[measured] Tl (specific gravity, water at 0 C = 1): density = 12 g/cm³
[measured] Al2O3 (R-3c, ceramic, corundum, 99.9% pure, 15-45 um grains): density = 4 g/cm³
[measured] Fe0.905Co0.095: density = 7.9 g/cm³
[measured] Tl2KMoF6 (Fm-3m, powder, elpasolite): density = 6 g/cm³
[measured] V (298 K): density = 6.1 g/cm³
[measured] CeS (293 K): density = 5.9 g/cm³
[measured] Cu (crystal at melting point, 1356 K): density = 8.3 g/cm³
[measured] PbAl3(AsO4)(SO4)(OH)6 (R-3m, hidalgoite, from X-ray cell): density = 4.2 g/cm³
[measured] Mg3(AsO4)2(H2O)8 (hoernesite): density = 2.6 g/cm³
[measured] Fe2Si2O6 (Pbca, orthoferrosilite): density = 4 g/cm³
[measured] W (fibre, 293 K): density = 19 g/cm³
[measured] Pr2(SO4)3(H2O)5 (monoclinic, 289 K): density = 3.2 g/cm³
[measured] SiO2 (amorphous, fused silica, fibre or wire, from specific gravity): density = 2.2 g/cm³
[measured] LiTaO3 (trigonal, X-ray density, 298 K): density = 7.5 g/cm³
[measured] Al2O3 (ceramic, α, >99.7% pure, grain size 3.6 um): density = 4 g/cm³
[measured] (NH4)2SO4 (mascagnite): density = 1.8 g/cm³
[measured] Cu20Pb21Cl42(OH)40 (I4/mmm, cumengeite, specific gravity): density = 4.7 g/cm³
[measured] Mg6Cr2CO3(OH)16(H2O)4 (stichtite, specific gravity of mineral): density = 2.2 g/cm³
[measured] In (tetragonal, 293 K): density = 7.3 g/cm³
[measured] MoCl3: density = 3.7 g/cm³
[measured] TaBr5: density = 5 g/cm³
[measured] (K2S2O3)3(H2O) (monoclinic, printed as specific gravity): density = 2.2 g/cm³
[measured] U (α, 293 K): density = 19 g/cm³
[measured] Yb (Fm-3m, ccp, 1047 K): density = 6.5 g/cm³